Laboratory data

Q: What effective paramagnetic moment has been measured for KFe4(AsO4)3(OH)4(H2O)7 (pharmacosiderite, single-temperature value near room temperature, lowered by antiferromagnetic coupling, for Fe)?
A: 4.71 μB.

Task: give the experimental result for UAl2 (approximate, high-temperature Curie-Weiss fit with constant term, for U).
Answer: effective paramagnetic moment 2.94 μB

Q: What effective paramagnetic moment has been measured for MnO (fit above 120 K, for Mn)?
A: 6.26 μB.

Q: What effective paramagnetic moment has been measured for PrOs4As12 (skutterudite, per formula unit, low-temperature Curie-Weiss fit, for Pr, 3.5 to 20 K)?
A: 2.77 μB.

Task: give the experimental result for La0.5Sr1.5CoO4 (K2NiF4 type, approximate, paramagnetic region, for Co).
Answer: effective paramagnetic moment 2.8 μB

Task: give the experimental result for GdBa2Cu3O6.52 (tetragonal, vacuum annealed, oxygen-deficient, for Gd).
Answer: effective paramagnetic moment 7.85 μB

Q: What effective paramagnetic moment has been measured for U0.95Th0.05Al2 (Curie-Weiss fit above 60 K, for U)?
A: 3 μB.

Task: give the experimental result for HoP (for Ho).
Answer: effective paramagnetic moment 10.21 μB

Q: What effective paramagnetic moment has been measured for TaF3 (for Ta, 293 K)?
A: 1.4 μB.

Task: give the experimental result for Yb2(SO4)3(H2O)8 (for Yb, 300 K).
Answer: effective paramagnetic moment 4.86 μB

Task: give the experimental result for K3Mn(CN)6 (for Mn).
Answer: effective paramagnetic moment 3.18 μB

Q: What effective paramagnetic moment has been measured for UAl0.2Ni4.8 (F-43m, UNi5 type, for U)?
A: 3.7 μB.

Q: What effective paramagnetic moment has been measured for MnS (β, for Mn)?
A: 5.97 μB.

Task: give the experimental result for WCl5 (for W).
Answer: effective paramagnetic moment 1.02 μB

Q: What effective paramagnetic moment has been measured for V3O5 (for V)?
A: 2.51 μB.

Q: What effective paramagnetic moment has been measured for MoCl4 (β, second of two preparations, for Mo)?
A: 2.54 μB.

Task: give the experimental result for Cs2CuCl4 (component perpendicular to the complex's 4-fold axis, for Cu, along perpendicular to 4-fold axis of CuCl4, 300 K).
Answer: effective paramagnetic moment 1.79 μB

Task: give the experimental result for CoGa1.5Rh0.5O4 (Fd-3m, spinel, quenched from 1073 K, for Co).
Answer: effective paramagnetic moment 4.82 μB

Task: give the experimental result for K3NiF6 (for Ni, 300 K).
Answer: effective paramagnetic moment 2.57 μB

Q: What effective paramagnetic moment has been measured for K4Mn(CN)6(H2O)3 (for Mn, 90 K)?
A: 2.03 μB.

Q: What effective paramagnetic moment has been measured for K2VF6 (approximate value, for V, 295 K)?
A: 1.7 μB.

Task: give the experimental result for Mn(NO3)2(H2O)2 (powder, for Mn, 298 K).
Answer: effective paramagnetic moment 6 μB

Task: give the experimental result for DyCuAl (Fe2P type, for Dy).
Answer: effective paramagnetic moment 11 μB

Task: give the experimental result for La2Ni0.8Li0.2O4 (for Ni).
Answer: effective paramagnetic moment 1.24 μB

Task: give the experimental result for Co(NH3)6Cl3 (low-spin d6, only temperature-independent paramagnetism, for Co, 90 K).
Answer: effective paramagnetic moment 0.25 μB

Q: What effective paramagnetic moment has been measured for ErAl (for Er)?
A: 9.65 μB.

Q: What effective paramagnetic moment has been measured for K2RuCl6 (for Ru, 298 K)?
A: 2.88 μB.

Q: What effective paramagnetic moment has been measured for EuFe4Sb12 (filled skutterudite, per formula unit, includes any Fe contribution, for Eu)?
A: 7.3 μB.

Q: What effective paramagnetic moment has been measured for LaI2.42 (powder, from Curie-Weiss fit, per La2+ assuming 58% La2+, for La, 77 to 295 K)?
A: 1.45 μB.

Task: give the experimental result for TiCl2 (P-3m1, CdI2 type, approximate, room temperature value, for Ti, 298 K).
Answer: effective paramagnetic moment 1.1 μB

Q: What effective paramagnetic moment has been measured for CsNiCl3 (constant above about 50 K, for Ni)?
A: 3.4 μB.

Task: give the experimental result for EuHg (Pm-3m, CsCl type, for Eu).
Answer: effective paramagnetic moment 7.63 μB